Reported measurements

| compound | isomer shift [mm/s], lab-measured |
|---|---|
| SnO2 (P42/mnm, rutile, relative to CaSnO3 at 300 K, for Sn, 298 K) | 0.004 |
| SmS (against EuF3 source; semiconducting phase, for Sm, 298 K) | -0.72 |
| FePO4 (P3121, α, relative to α-iron at 295 K, for Fe, 78 K) | 0.39 |
| SrTiO3 (dilute Fe impurity of valence below 3+, crystal reduced 36 hr, vs sodium nitroprusside, for Fe) | 0.02 |
| V2O3.06 (polycrystal, relative to iron metal, 57Fe-doped sample, for Fe, 300 K) | 0.64 |
| Fe3O4 (against metallic Fe; Fe3+ A + B sites, for Fe, 77 K) | 0.44 |
| Rb2RuCl5(NO) (centre shift relative to Ru metal, for Ru, 4.2 K) | -0.37 |
| Sb2O5 (relative to InSb, for Sb, 4.2 K) | 9.9 |
| SrFe12O19 (powder, hexagonal ferrite, against 57Fe in Rh; octahedral 4f2 site, for Fe, 298 K) | 0.24 |
| Zn0.3Fe2.7O4 (powder, spinel, relative to alpha-Fe at room temperature, tetrahedral A site, for Fe, 298 K) | 0.28 |
| Ag3Fe(CN)6 (relative to iron metal, for Fe, 147 K) | -0.094 |
| FeNb0.6W0.4O4 (Fe3+ doublet, relative to Rh matrix, for Fe, 180 K) | 0.36 |